Task: give the experimental result for Ho3F(Si3O10) (fluorthalenite type).
Answer: monoclinic angle β 97.238 °

Task: give the experimental result for Na5Al5Si19O48(H2O)12 (dachiardite).
Answer: monoclinic angle β 107.9 °

Task: give the experimental result for (NH4)2VOF4(H2O) (monoclinic).
Answer: monoclinic angle β 80 °

Task: give the experimental result for Pb((UO2)3O3(OH)2)(H2O)3 (masuyite).
Answer: monoclinic angle β 90.4 °

Task: give the experimental result for CoSO4(H2O)6 (monoclinic).
Answer: monoclinic angle β 98.7 °

Task: give the experimental result for Bi2.5Na2.5(NH4)2(SO4)6(H2O) (campostriniite, natural sample, some K replacing NH4).
Answer: monoclinic angle β 113.97 °

Task: give the experimental result for Pb2Ca6(SO4)2(OH)2Mn(Si3O9)2(H2O)4 (roeblingite).
Answer: monoclinic angle β 106.7 °

Q: What monoclinic angle β has been measured for KClO3 (monoclinic)?
A: 109.6 °.

Task: give the experimental result for Mg2(UO2)(CO3)3(H2O)18 (bayleyite).
Answer: monoclinic angle β 93.1 °

Q: What monoclinic angle β has been measured for Ba5Si8O21 (monoclinic)?
A: 98.199 °.

Task: give the experimental result for RbBe2(BO3)F2.
Answer: monoclinic angle β 111.2 °

Q: What monoclinic angle β has been measured for MnY4S7 (monoclinic, Y5S7 type)?
A: 105.45 °.